Measured properties

Task: give the experimental result for Yb (700 K).
Answer: linear thermal expansion coefficient 31.3 10⁻⁶/K

Task: give the experimental result for Mg (P63/mmc, hcp, along a, 288 to 623 K).
Answer: linear thermal expansion coefficient 27.1 10⁻⁶/K

Task: give the experimental result for W (fibre).
Answer: linear thermal expansion coefficient 4.8 10⁻⁶/K

Q: What linear thermal expansion coefficient has been measured for Pu (γ, along a, 483 to 583 K)?
A: -19.7 10⁻⁶/K.

Q: What linear thermal expansion coefficient has been measured for TiC (Fm-3m, B1, mean coefficient)?
A: 9 10⁻⁶/K.

Q: What linear thermal expansion coefficient has been measured for AlN (hexagonal)?
A: 4.2 10⁻⁶/K.

Task: give the experimental result for Sr5(PO4)3Br (apatite, along c, 298 to 1173 K).
Answer: linear thermal expansion coefficient 15.9 10⁻⁶/K

Task: give the experimental result for Pt0.8Ir0.2 (273.15 to 973.15 K).
Answer: linear thermal expansion coefficient 9.19 10⁻⁶/K

Q: What linear thermal expansion coefficient has been measured for SiO2 (crystalline SiO2, along c, 73 K)?
A: 2.2 10⁻⁶/K.

Q: What linear thermal expansion coefficient has been measured for B4C (ceramic)?
A: 5.76 10⁻⁶/K.

Task: give the experimental result for Ti2SC (average over a and c axes).
Answer: linear thermal expansion coefficient 8.6 10⁻⁶/K

Task: give the experimental result for Al6Si2O13 (mullite, mean value up to 1200 C).
Answer: linear thermal expansion coefficient 5.4 10⁻⁶/K

Q: What linear thermal expansion coefficient has been measured for CaO (cubic, 293 to 1073 K)?
A: 13.3 10⁻⁶/K.

Task: give the experimental result for TiO2 (rod sample of coating material, 323 to 723 K).
Answer: linear thermal expansion coefficient 9.4 10⁻⁶/K

Q: What linear thermal expansion coefficient has been measured for LiAlSiO4 (β-eucryptite, 293 to 973 K)?
A: -8.6 10⁻⁶/K.

Task: give the experimental result for V (Im-3m, bcc).
Answer: linear thermal expansion coefficient 8.4 10⁻⁶/K

Q: What linear thermal expansion coefficient has been measured for LiF (298 K)?
A: 31 10⁻⁶/K.

Q: What linear thermal expansion coefficient has been measured for Ga2O3 (β, along b, 300 K)?
A: 4.2 10⁻⁶/K.

Q: What linear thermal expansion coefficient has been measured for B (R-3m, β-rhombohedral, 293 to 1023 K)?
A: 8.3 10⁻⁶/K.

Q: What linear thermal expansion coefficient has been measured for KAlSi2O6 (high leucite, cubic)?
A: 10 10⁻⁶/K.

Q: What linear thermal expansion coefficient has been measured for Al2O3 (R-3c, corundum, in the basal plane, 773 K)?
A: 7.1 10⁻⁶/K.

Task: give the experimental result for NaCl (polycrystal, press-forged).
Answer: linear thermal expansion coefficient 44 10⁻⁶/K

Q: What linear thermal expansion coefficient has been measured for MnO2 (along a, 300 to 773 K)?
A: 6.69 10⁻⁶/K.

Q: What linear thermal expansion coefficient has been measured for W (single crystal or bulk, 298 K)?
A: 4.5 10⁻⁶/K.

Q: What linear thermal expansion coefficient has been measured for Si?
A: 3.3 10⁻⁶/K.

Task: give the experimental result for Ti (along a, 298 to 973 K).
Answer: linear thermal expansion coefficient 11.03 10⁻⁶/K

Q: What linear thermal expansion coefficient has been measured for Ta (195 to 273 K)?
A: 5.9 10⁻⁶/K.

Q: What linear thermal expansion coefficient has been measured for CeO2 (298 K)?
A: 12 10⁻⁶/K.

Q: What linear thermal expansion coefficient has been measured for Ag (fcc)?
A: 19.68 10⁻⁶/K.

Task: give the experimental result for CaAl2SiO6 (pyroxene, along b, 298 to 1473 K).
Answer: linear thermal expansion coefficient 12 10⁻⁶/K

Q: What linear thermal expansion coefficient has been measured for ZrO2 (P42/nmc, tetragonal, along c, 1423 to 2023 K)?
A: 14.4 10⁻⁶/K.

Task: give the experimental result for Cu12Sb4S13 (tetrahedrite).
Answer: linear thermal expansion coefficient 10.5 10⁻⁶/K